Experimental results

Dy1.152Fe4B4 (relative to α-Fe, for Fe, 300 K) | lab-measured | isomer shift 0.014 mm/s
(NH4)2FeCl5(H2O) (against metallic iron, for Fe, 298 K) | lab-measured | isomer shift 0.51 mm/s
KOsO3N (189Os 36.2 keV transition, relative to 189Ir metal source, for Os) | lab-measured | isomer shift -3.3 mm/s
Fe4N (relative to iron metal, face-centre Fe_B site, for Fe, 298 K) | lab-measured | isomer shift 0.28 mm/s
Eu (against Eu3+ in samarium oxide, Eu-151 21.6 keV, for Eu) | lab-measured | isomer shift -8.3 mm/s
AuI (relative to 197Pt/Pt source, liquid helium temperature, for Au) | lab-measured | isomer shift -1.3 mm/s
CsSbClF3 (relative to InSb, for Sb) | lab-measured | isomer shift -5.2 mm/s
(Mg0.9Fe0.1)3Si4O10(OH)2 (talc, against Fe metal; octahedral Fe2+, for Fe, 298 K) | lab-measured | isomer shift 1.1 mm/s
Mg0.13Fe7.60Si1.87Al0.16O10(OH)9.05 (cronstedtite, relative to soft iron; second Fe(III) doublet, broad (width 1.06 mm/s), possible electron hopping, for Fe, 298 K) | lab-measured | isomer shift 0.53 mm/s
XeF2 (solid, against NaI(129) source, liquid helium temperature, zero within error, for Xe) | lab-measured | isomer shift 0 mm/s
Fe2O3 (amorphous, film, thick film, relative to sodium nitroprusside (SNP), for Fe) | lab-measured | isomer shift 0.6 mm/s
Fe3O4 (powder, B site, relative to alpha-Fe, in used catalyst, for Fe, 77 K) | lab-measured | isomer shift 0.78 mm/s
Ca2Mg4.7Fe0.3Si8O22(OH)2 (amphibole, relative to Fe; octahedral Fe2+, area fraction 0.59, for Fe, 77 K) | lab-measured | isomer shift 1.3 mm/s
NdFe12B6 (18h site, relative to α-Fe, metastable phase in multiphase sample, for Fe, 20 K) | lab-measured | isomer shift 0.09 mm/s
Co2ZrSn (relative to BaSnO3 source at room temperature, for Sn, 473 K) | lab-measured | isomer shift 1.4 mm/s
SnO2 (Sb121 impurity in SnO2, relative to Ni21Sn2B6 (Sb121) source, for Sb, 80 K) | lab-measured | isomer shift 6.9 mm/s
YSr2Cu2.9Fe0.1O7 (relative to alpha-Fe; doublet I, square-planar Cu(1) site; oxygen content nominal, for Fe, 298 K) | lab-measured | isomer shift 0.12 mm/s
BiFeO3 (relative to alpha-Fe, for Fe) | lab-measured | isomer shift 0.38 mm/s
FeZnF5(H2O)7 (relative to Fe metal, for Fe, 80 K) | lab-measured | isomer shift 0.53 mm/s
SrFeO3 (relative to alpha-Fe, for Fe) | lab-measured | isomer shift 0.01 mm/s
Co (against 310 stainless steel; dilute Fe solute in host, for Fe, 298 K) | lab-measured | isomer shift 0.12 mm/s
Fe2O3 (R-3c, powder, hematite, relative to alpha-Fe, natural ore component, for Fe, 298 K) | lab-measured | isomer shift 0.37 mm/s
AuGa2 (against 197Au in Pt source, for Au) | lab-measured | isomer shift 4.5 mm/s
CaFeTi2O6 (polycrystal, perovskite, relative to iron metal; tetrahedral Fe2+ site, for Fe) | lab-measured | isomer shift 1 mm/s
Eu2O3 (powder, monoclinic, vs EuF3, for Eu, 298 K) | lab-measured | isomer shift 1 mm/s
Fe0.25NbS2 (relative to Fe metal, for Fe, 300 K) | lab-measured | isomer shift 0.61 mm/s
FeB (beta, relative to Fe metal, for Fe, 4.2 K) | lab-measured | isomer shift 0.39 mm/s
FeO(OH) (powder, lepidocrocite, relative to alpha-Fe, minor natural ore component, for Fe, 298 K) | lab-measured | isomer shift 0.36 mm/s
YCo3FeB (6i site, relative to alpha-Fe, for Fe, 78 K) | lab-measured | isomer shift 0.03 mm/s
CaLaBaCu2.79Fe0.21O7 (P4/mmm, relative to metallic Fe at RT; doublet F/C, Fe at Cu(2) site, for Fe, 298 K) | lab-measured | isomer shift 0.28 mm/s
K2OsF6 (189Os 36.2 keV transition, relative to 189Ir metal source, for Os) | lab-measured | isomer shift 1.6 mm/s
LaFe4P12 (Im-3, filled skutterudite, relative to Fe, for Fe, 77 K) | lab-measured | isomer shift 0.14 mm/s